Researchers measured V2O5 (1s, pellet, for O) and found that its core-level binding energy is 529.7 eV. Researchers measured Cs (N3, for Cs) and found that its core-level binding energy is 162 eV. When TiO2 (anatase, Ti 2p1/2, pristine nanotube array, for Ti) is measured, the core-level binding energy is 464.1 eV. Researchers measured Pt0.6Au0.4 (4f5/2, for Au) and found that its core-level binding energy is 87.2 eV. Researchers measured Nd (3d3/2, for Nd) and found that its core-level binding energy is 1000 eV. When CdO (Cd 3d5/2, standard value, for Cd) is measured, the core-level binding energy is 405.2 eV. Researchers measured Th (5p1/2, for Th) and found that its core-level binding energy is 229 eV. Researchers measured NiOOH (γ, 2p1/2, for Ni) and found that its core-level binding energy is 873.2 eV.